Laboratory data

- Mg (P63/mmc, A3): heat of fusion (experimental) 8.96 kJ/mol
- ZnCl2: heat of fusion (experimental) 10.3 kJ/mol